{"formula": "Ag6Hg0.82GeS5.82 (cubic)", "source": "lab-measured", "density [g/cm³]": 6}